Values from experiment

In the laboratory, AgBr (for Ag) shows a Frenkel pair formation energy of 122.8 kJ/mol.